Reported measurements

Measurements on AgBr yield a linear thermal expansion coefficient of 34.8 10⁻⁶/K.

By experiment, one obtains for Zr (along c, 600 K) a linear thermal expansion coefficient of 9.97 10⁻⁶/K.

By experiment, one obtains for AgCl0.5Br0.5 a linear thermal expansion coefficient of 33 10⁻⁶/K.

By experiment, one obtains for Al2O3 (ceramic, approximate mean over range, 298 to 1523 K) a linear thermal expansion coefficient of 8.5 10⁻⁶/K.

By experiment, one obtains for Al2O3 (rhombohedral, 293 to 2273 K) a linear thermal expansion coefficient of 9.5 10⁻⁶/K.

By experiment, one obtains for BeO (ceramic, typical commercial ceramic, density 2.85 g/cm3, 298 to 673 K) a linear thermal expansion coefficient of 7.2 10⁻⁶/K.

Measurements on Cu (mean up to 100 C) yield a linear thermal expansion coefficient of 16.7 10⁻⁶/K.

Measurements on LiAlSiO4 (high-quartz type, along a, 293 to 1073 K) yield a linear thermal expansion coefficient of 8.6 10⁻⁶/K.